- SiC (ceramic, sintered, density 3.13 g/cm3, 293 to 373 K): linear thermal expansion coefficient (experimental) 3 10⁻⁶/K
- U (orthorhombic, mean up to 920 K): linear thermal expansion coefficient (experimental) 19 10⁻⁶/K